Experimental results

Fe0.82V0.18 (polycrystal, for V, 1153 to 1473 K) was studied experimentally, and its diffusion prefactor D0 equals 3.9 cm²/s.